Experimental results

compound & method & Young's modulus [GPa] \\
\hline
Mo & experiment & 312 \\
Fe (300 K) & experiment & 214 \\